Task: give the experimental result for AgCl (298 K).
Answer: formation enthalpy -126.9 kJ/mol

Task: give the experimental result for K3Fe(CN)6 (298 K).
Answer: formation enthalpy -250 kJ/mol

Task: give the experimental result for Lu2O3 (Ia-3, C-type (bcc), 298.15 K).
Answer: formation enthalpy -1879 kJ/mol

Q: What formation enthalpy has been measured for Mg(ClO4)2 (298 K)?
A: -588.5 kJ/mol.

Task: give the experimental result for Pr2O3 (298 K).
Answer: formation enthalpy -1824.6 kJ/mol

Task: give the experimental result for ReSi (cubic, uncertainty 20.9 kJ/mol, 298 K).
Answer: formation enthalpy -52.7 kJ/mol

Task: give the experimental result for KO2 (298 K).
Answer: formation enthalpy -282.8 kJ/mol

Task: give the experimental result for ZrSiO4 (I41/amd, zircon, 298 K).
Answer: formation enthalpy -2033.4 kJ/mol

Task: give the experimental result for NH2NO2 (solid, 298 K).
Answer: formation enthalpy -89.5 kJ/mol

Q: What formation enthalpy has been measured for P (red, relative to yellow (white) phosphorus, 298 K)?
A: -18.4 kJ/mol.

Q: What formation enthalpy has been measured for (UO2)2P2O7 (298 K)?
A: -4232.6 kJ/mol.

Task: give the experimental result for Y2O3 (298 K).
Answer: formation enthalpy -1906 kJ/mol

Task: give the experimental result for VSi2 (hexagonal, 298 K).
Answer: formation enthalpy -122.2 kJ/mol

Task: give the experimental result for La2O3 (298 K).
Answer: formation enthalpy -1793.7 kJ/mol

Task: give the experimental result for HfCl4.
Answer: formation enthalpy -991.6 kJ/mol

Q: What formation enthalpy has been measured for CoSO4(H2O)7 (monoclinic, 298 K)?
A: -2986.5 kJ/mol.

Q: What formation enthalpy has been measured for Li2WO4 (hexagonal, 298 K)?
A: -1603.7 kJ/mol.

Task: give the experimental result for SiO2 (low-temperature quartz, 298 K).
Answer: formation enthalpy -911.5 kJ/mol

Q: What formation enthalpy has been measured for KAlSiO4 (kaliophilite, 298 K)?
A: -2121.3 kJ/mol.

Q: What formation enthalpy has been measured for NaAs2 (298.15 K)?
A: -106.7 kJ/mol.

Task: give the experimental result for Hg2(NO3)2(H2O)2 (298 K).
Answer: formation enthalpy -868.18 kJ/mol

Task: give the experimental result for AuCl (rhomb, 298 K).
Answer: formation enthalpy -36.4 kJ/mol

Task: give the experimental result for Pb5O4(SO4) (298 K).
Answer: formation enthalpy -1828.9 kJ/mol

Task: give the experimental result for TiCl2 (trigonal).
Answer: formation enthalpy -517 kJ/mol

Q: What formation enthalpy has been measured for CsI (298 K)?
A: -337 kJ/mol.

Task: give the experimental result for NaH (298 K).
Answer: formation enthalpy -56.44 kJ/mol

Task: give the experimental result for PuO2 (cubic, 298 K).
Answer: formation enthalpy -1058 kJ/mol

Q: What formation enthalpy has been measured for Ni3Sn (LT, 298 K)?
A: -93.8 kJ/mol.

Task: give the experimental result for BaO2(H2O)8 (298.15 K).
Answer: formation enthalpy -3010 kJ/mol

Q: What formation enthalpy has been measured for Cu2S (298 K)?
A: -83.4 kJ/mol.

Task: give the experimental result for NiCO3 (298 K).
Answer: formation enthalpy -689.1 kJ/mol

Q: What formation enthalpy has been measured for MnCl2 (CdI2 type)?
A: -481 kJ/mol.